formula & method & melting point [°C] \\
\hline
Sb & experiment & 628 \\
PuC & experiment & 1654 \\
(KPO3)6 & experiment & 807 \\
Pd2Cr3 (congruent maximum) & experiment & 1398 \\
CdI2 & experiment & 383 \\
TaC & experiment & 3915 \\
Pm & experiment & 1041 \\
Li3PO4(H2O)12 (trigonal) & experiment & 100 \\